Experimental results

Researchers measured Cr11Mo29W12Re35Ru13C20 (β-Mn type) and found that its superconducting temperature is 3.8 K.